Reported measurements

| compound | unit cell, measured |
|---|---|
| KCoO2 (powder, α) | a = 3.8 Å, c = 7.87 Å |
| Cu3Sn (TiCu3 family, orthorhombic long-period superstructure) | a = 5.52 Å |
| MgMn2O4 (spinel, face-centred spinel cell) | a = 8.07 Å |
| Ag3Sn (orthorhombic) | a = 5.97 Å |